MnSi is a metallic conductor, and has no gap. Take the gap of Ag₂BaSiSe₄ to be 1.83 eV.